Reported measurements

Ni64In36 (P63/mmc, B8_2, for Ni, along c) | measured | activation energy of diffusion 2.3 eV
Fe (γ, for C) | measured | activation energy of diffusion 1.4 eV
Ag (lattice self-diffusion, for Ag) | measured | activation energy of diffusion 2 eV
Si (interstitial oxygen, above 700 C, for O) | measured | activation energy of diffusion 2.5 eV
Si (ion-implanted electrically active Na, p-type Si, for Na, 923 to 1173 K) | measured | activation energy of diffusion 1.3 eV
Zn (volume diffusion, for Zn, 573 to 673 K) | measured | activation energy of diffusion 1 eV
NbH0.70 (β, for H, 220 to 330 K) | measured | activation energy of diffusion 0.22 eV
KBr (for H2O, 453 to 873 K) | measured | activation energy of diffusion 0.69 eV
ZnTe (for Zn, 940 to 1350 K) | measured | activation energy of diffusion 2.7 eV
Si (intrinsic, substitutional dopant, for P) | measured | activation energy of diffusion 3.7 eV
Si (intrinsic, for Tl) | measured | activation energy of diffusion 3.9 eV
Ni (for Pt, 1354 to 1481 K) | measured | activation energy of diffusion 3 eV
Si (intrinsic, inert ambient, for As, 1113 to 1523 K) | measured | activation energy of diffusion 4 eV
Fe (Im-3m, bcc, interstitial carbon in ferrite, for C) | measured | activation energy of diffusion 0.87 eV
LaMnO3 (perovskite, tracer diffusion, for O) | measured | activation energy of diffusion 2.5 eV
Fe (Im-3m, α (bcc), for C) | measured | activation energy of diffusion 0.78 eV
Ag (for Ag) | measured | activation energy of diffusion 1.9 eV
Ni (dilute solute, for W) | measured | activation energy of diffusion 3.3 eV
Ni (interstitial He migration, for He) | measured | activation energy of diffusion 0.14 eV
Pd33.3Zr66.7 (amorphous, hydrogenated, for H, 270 to 365 K) | measured | activation energy of diffusion 0.25 eV
CdS (for S, 1073 to 1173 K) | measured | activation energy of diffusion 2 eV
Nb (for C, 403 to 2613 K) | measured | activation energy of diffusion 1.5 eV
InAs (for Cu) | measured | activation energy of diffusion 0.5 eV
AgBr (for Ag, 473 to 623 K) | measured | activation energy of diffusion 0.87 eV